Values from experiment

Experiment gives Al2O3 ((10-10) face, sapphire, fault vector 1/3<10-10>) a stacking-fault energy of 0.64 J/m².
Experiments find that Cu0.7Zn0.3 (fcc, 70-30 brass) has a stacking-fault energy of 0.014 J/m².
Experiments find that Mo0.97Re0.03Si2 (I4/mmm, (110) face, C11b, nominal composition) has a stacking-fault energy of 0.382 J/m².
Experiments find that InP has a stacking-fault energy of 0.018 J/m².
Experiment gives Ag0.98Sn0.02 (intrinsic fault, 298 K) a stacking-fault energy of 0.019 J/m².
Experiments find that Al (Fm-3m, fcc) has a stacking-fault energy of 0.15 J/m².
Experiments find that Al0.99Si0.01 (intrinsic fault, 423 K) has a stacking-fault energy of 0.145 J/m².
Experiment gives InN (P63mc, wurtzite, basal-plane intrinsic I2 fault) a stacking-fault energy of 0.041 J/m².